Experimental results

- Y2O3 (film, Y 3d3/2, for Y): core-level binding energy (lab-measured) 158.8 eV
- Ti2O3 (film, 2p3/2, minor component in anodic TiO2 coating, for Ti): core-level binding energy (lab-measured) 456.9 eV
- Ti (2p3/2, approximate, for Ti): core-level binding energy (lab-measured) 454 eV
- CrCl3 (2p3/2, for Cr): core-level binding energy (lab-measured) 577.8 eV
- La2(SO4)3 (3d5/2 main line, relative to vacuum, for La): core-level binding energy (lab-measured) 843.4 eV
- TiO2 (powder, 2p3/2, 85% anatase/15% rutile support with 0.3 wt% Au-Pd, for Ti): core-level binding energy (lab-measured) 459.2 eV
- Os (5s, for Os): core-level binding energy (lab-measured) 83 eV
- BaWO4 (powder, 1s, lattice oxygen, for O): core-level binding energy (lab-measured) 529.78 eV
- MnF3 (2p3/2, for Mn): core-level binding energy (lab-measured) 642.8 eV
- Pb (4f7/2, metallic component, after Ar+ etching, for Pb): core-level binding energy (lab-measured) 136.8 eV
- In2O3 (3d3/2, for In): core-level binding energy (lab-measured) 452.2 eV
- LiSO2F (film, 1s, component of mixed surface layer on Li, LiAsF6 electrolyte, for F): core-level binding energy (lab-measured) 688.7 eV